Experimental results

formula	unit cell (lab-measured)
C (P63/mmc, powder, hexagonal graphite, 298 K)	c = 6.72 Å
TaSi2 (hexagonal)	a = 4.78 Å, c = 6.57 Å
Ti (cph)	a = 2.95 Å
Al4SiN4O2 (15R, hexagonal setting)	a = 3.01 Å, c = 41.8 Å
Zn0.96Fe0.04O (P63mc, powder, wurtzite)	c = 5.23 Å
MgSmSi2O5N (diopside type pyroxene)	a = 9.75 Å, b = 8.91 Å, c = 5.34 Å
CuIn3Se5 (film)	a = 5.75 Å, c = 11.52 Å
Co0.88Cu0.12 (Fm-3m, A1 (fcc), solubility limit)	a = 3.55 Å
Nd3S4 (I-43d, Th3P4 type)	a = 8.54 Å
LiAlSi2O6(H2O) (bikitaite)	a = 8.61 Å
CaZnF4 (I41/a, scheelite type)	a = 5.32 Å, c = 11.01 Å
Pr3Co13B2 (P6/mmm, 298 K)	a = 5.09 Å
Cd(PO3)2 (orthorhombic)	a = 9.61 Å, b = 13.7 Å, c = 7.04 Å
Ba(Ca0.5Re0.5)O3 ((NH4)3FeF6 type)	a = 8.36 Å
Th4(PO4)4P2O7 (powder)	a = 12.86 Å, b = 10.44 Å, c = 7.07 Å
Ca2Al4Si12O32(H2O)10 (powder, goosecreekite)	b = 17.56 Å, c = 7.35 Å
FeB4W2 (Ta3B4 type)	a = 3.11 Å, c = 3.18 Å
Gd3Fe28.4V0.6 (Nd3(Fe,Ti)29 type)	a = 10.6 Å, b = 8.51 Å, c = 9.69 Å
Fe3P (I-4, D0_e)	a = 9.11 Å, c = 4.46 Å
YBa2Cu3O6.58 (orthorhombic)	a = 3.83 Å, b = 3.88 Å, c = 11.7 Å
Na2Cs (P63/mmc, hexagonal Laves-type, 223 K)	a = 7.86 Å, c = 13.06 Å
Pb6Ca4(PO4)4(SiO4)2 (P63/m, apatite)	a = 9.67 Å, c = 7.07 Å
U0.8Pu0.2N	a = 4.89 Å
KYP4O12 (α)	a = 7.28 Å, b = 8.39 Å, c = 7.95 Å
MnSO3(H2O)3 (gravegliaite)	a = 9.76 Å, b = 5.63 Å, c = 9.56 Å
CsAgF3 (I4/mcm, tetragonal distorted perovskite)	a = 6.49 Å, c = 8.52 Å
Mg3(PO4)2 (high temperature form, monoclinic)	b = 8.21 Å, c = 5.03 Å
HoMn2 (P63/mmc, C14 hexagonal Laves)	a = 5.28 Å, c = 8.62 Å
MoRe4 (I-43m, χ, α-Mn type)	a = 9.55 Å
ScNi2Si2 (tetragonal)	a = 3.81 Å, c = 9.58 Å
CsCl (Pm-3m, CsCl type, 298 K)	a = 4.11 Å
UFe2Si2 (I4/mmm, ThCr2Si2 type)	a = 3.95 Å, c = 9.53 Å